Reported measurements

BaSc0.4Fe11.6O19 (film, magnetoplumbite, grown at 10 mTorr O2) | lab-measured | saturation magnetisation 0.38 T
Li0.5Fe2.5O4 (inverse spinel, 0 K) | lab-measured | saturation magnetisation 0.42 T
Ni80Fe20 | lab-measured | saturation magnetisation 1.1 T
Fe (high-purity, hydrogen treated, saturation induction) | lab-measured | saturation magnetisation 2.2 T
Fe0.65Co0.35 (298 K) | lab-measured | saturation magnetisation 2.5 T
Co (Fm-3m, fcc, 298 K) | lab-measured | saturation magnetisation 1.9 T
MnFe2O4 (jacobsite) | lab-measured | saturation magnetisation 0.53 T
Fe3O4 (magnetite, spontaneous magnetisation) | lab-measured | saturation magnetisation 0.6 T
Ni0.8141Fe0.1275Nb0.0584 | lab-measured | saturation magnetisation 0.6 T
Tb3Fe5O12 (approximate value, 0 K) | lab-measured | saturation magnetisation 0.75 T
Fe0.512Ni0.488 | lab-measured | saturation magnetisation 1.6 T
Mn3Ga (P63/mmc, film, D0_19, sputtered film on Ru (0001), 300 K) | lab-measured | saturation magnetisation 0.059 T